Laboratory data

FeAl2(PO4)2(OH)2(H2O)6 (P-1, at 589 nm, vauxite, greatest principal value) was studied experimentally, and its refractive index equals 1.562.

As measured, KLa(SO4)2(H2O) (P21/c, at 488 nm, least principal value, 298 K) is found to have a refractive index of 1.555.

CaWO4 (at 589 nm, scheelite, along c) was studied experimentally, and its refractive index equals 1.9345.

As measured, BeAl2O4 (chrysoberyl, mean of principal indices) is found to have a refractive index of 1.74.

C (Fd-3m, diamond, average index) was studied experimentally, and its refractive index equals 2.41.

Ge (infrared, 2-15 um and beyond 30 um window range) was studied experimentally, and its refractive index equals 4.

CaF2 (at 10600 nm) was studied experimentally, and its refractive index equals 1.3.

Fe(UO2)2(PO4)2(H2O)8 (P21/m, at 589 nm, bassetite, synthetic, greatest principal value) was studied experimentally, and its refractive index equals 1.58.

As measured, Y3Al5O12 (at 589 nm, cubic, synthetic) is found to have a refractive index of 1.83.

Nb0.5Ti0.5 (at 1000 nm, annealed 1200 C) was studied experimentally, and its refractive index equals 2.46.

BaPd(OH)4(H2O) (orthorhombic, greatest principal value) was studied experimentally, and its refractive index equals 1.745.

As measured, CdGeP2 (I-42d, at 2000 nm, chalcopyrite, in the basal plane) is found to have a refractive index of 3.2255.

Tl2Mn(SO4)2(H2O)6 (P21/c, at 656.3 nm, schönite type, greatest principal value, 298 K) was studied experimentally, and its refractive index equals 1.6047.

Mg5(CO3)4(OH)2(H2O)4 (P21/c, at 589 nm, hydromagnesite, least principal value) was studied experimentally, and its refractive index equals 1.523.

As measured, Y3Al5O12 is found to have a refractive index of 1.83.

SrZnF4 (at 589 nm, in the basal plane) was studied experimentally, and its refractive index equals 1.455.

Ag (at 2250 nm) was studied experimentally, and its refractive index equals 0.77.

NaBeSi3O7(OH) (Pnma, at 589 nm, epididymite, optically negative sample, least principal value) was studied experimentally, and its refractive index equals 1.539.

Na3Mg(PO4)(CO3) (at 589 nm, bradleyite) was studied experimentally, and its refractive index equals 1.546.

SiO2 (amorphous, film, PECVD at 325 C) was studied experimentally, and its refractive index equals 1.5.

As measured, KNbO3 (orthorhombic perovskite (mm2), along c) is found to have a refractive index of 2.212.

CaAl2Si2O8 (at 589 nm, anorthite, natural, An content probably slightly below 100, middle principal value) was studied experimentally, and its refractive index equals 1.5835.

Ca3Al2O6(H2O)18 (at 589 nm, middle principal value) was studied experimentally, and its refractive index equals 1.489.

SrSO4 (at 486 nm, celestine, least principal value, 293 K) was studied experimentally, and its refractive index equals 1.6279.

As measured, PbS (at 250.5 nm) is found to have a refractive index of 1.52.

As measured, CsBr (rounded value) is found to have a refractive index of 1.7.

KCl (at 1014 nm) was studied experimentally, and its refractive index equals 1.4795.

RbH2PO4 (at 589.3 nm, in the basal plane, 298 K) was studied experimentally, and its refractive index equals 1.5053.

SiO2 (amorphous, at 431 nm) was studied experimentally, and its refractive index equals 1.47.

FeMg2O2(BO3) (Pbam, at 589 nm, ludwigite, middle principal value) was studied experimentally, and its refractive index equals 1.865.

As measured, SiO2 (mean index of birefringent crystalline form) is found to have a refractive index of 1.55.

As measured, BaTiO3 (at 633 nm, ferroelectric 4mm phase, in the basal plane) is found to have a refractive index of 2.437.